Reported measurements

AuPb2 (298 K) | measured | standard entropy 42 cal/(mol K)